Reported measurements

Q: What Debye temperature has been measured for SrO (Fm-3m, rock salt, Hill average of single-crystal elastic constants, elastic, 298 K)?
A: 438 K.

Task: give the experimental result for Cu (calorimetric).
Answer: Debye temperature 344 K

Task: give the experimental result for LiF (Fm-3m, NaCl structure, near 0 K, elastic, 0 K).
Answer: Debye temperature 733 K

Task: give the experimental result for KBr (calorimetric, 79 to 417 K).
Answer: Debye temperature 177 K

Task: give the experimental result for W (elastic, 298 K).
Answer: Debye temperature 383 K

Task: give the experimental result for CeCoIn5.
Answer: Debye temperature 161 K

Q: What Debye temperature has been measured for Ge (elastic)?
A: 371 K.

Q: What Debye temperature has been measured for Kr (solid, from heat capacity at T near half the Debye temperature, calorimetric)?
A: 60 K.

Task: give the experimental result for GaAs (F-43m, zincblende, 300 K).
Answer: Debye temperature 370 K

Q: What Debye temperature has been measured for Cu (low-temperature limit, calorimetric, 0 K)?
A: 345 K.

Q: What Debye temperature has been measured for Sb (limit T to 0 K, calorimetric)?
A: 220 K.

Task: give the experimental result for Th.
Answer: Debye temperature 164 K

Q: What Debye temperature has been measured for N2 (solid, calorimetric)?
A: 81 K.

Q: What Debye temperature has been measured for Li (low-temperature value)?
A: 344 K.

Task: give the experimental result for Au (from elastic constants, T to 0 K, elastic).
Answer: Debye temperature 162 K

Task: give the experimental result for Rh (low temperature limit).
Answer: Debye temperature 480 K